Measured properties

Experiments find that ZnS (F-43m, at 370 nm, sphalerite, natural mineral, mean of measurements, in air) has a reflectance of 20 %.

Experiments find that Au (at 580 nm) has a reflectance of 83 %.

Experiment gives CaWO4 (scheelite, white light (3050 K source), relative to pyrite 54.5%, 298 K) a reflectance of 10 %.

Experiments find that W (film, at 500 nm, evaporated film, 298 K) has a reflectance of 49 %.